{"formula": "PbSO4 (anglesite, average over the 12 M-O bonds of the polyhedron, for Pb-O)", "source": "experimental", "bond length [Å]": 2.87}